Values from experiment

PbTe (approximate; similar for Te-rich Pb0.99Te1.01 and Na-doped crystals, for In) by measurement -> activation energy of diffusion 1.5 eV